By experiment, one obtains for USb (Fm-3m, NaCl structure, type I antiferromagnet) a Néel temperature of 241 K. By experiment, one obtains for Tm (antiferromagnetic to paramagnetic transition) a Néel temperature of 57 K. By experiment, one obtains for MnS (fcc magnetic ion lattice) a Néel temperature of 160 K. By experiment, one obtains for O2 (C2/m, α, coincides with α to β structural transition) a Néel temperature of 24 K. By experiment, one obtains for CeCu2Si2 (in 5 T magnetic field perpendicular to a-b plane, approximate, A/S-type crystal) a Néel temperature of 0.6 K. By experiment, one obtains for FeCl2(H2O)2 (C2/m) a Néel temperature of 23 K. Measurements on Pr0.925Gd0.075Ba2Cu3O6.9 (ordering of Pr moments, onset of magnetic line broadening, oxygen-rich, approximate) yield a Néel temperature of 16 K. By experiment, one obtains for MnF2 (P42/mnm, tetragonal) a Néel temperature of 67 K. Measurements on GdScSb (P4/nmm, CeFeSi type, approximate) yield a Néel temperature of 55 K. By experiment, one obtains for Mn3Zn0.96N (polycrystal, antiperovskite) a Néel temperature of 185 K. By experiment, one obtains for MnSb2O6 (metastable phase) a Néel temperature of 8 K. Measurements on MnBr2(H2O)4 yield a Néel temperature of 2.1 K.